{"formula": "TmCoSn (Pnma, TiNiSi type, for Tm)", "source": "lab-measured", "effective paramagnetic moment [μB]": 7.75}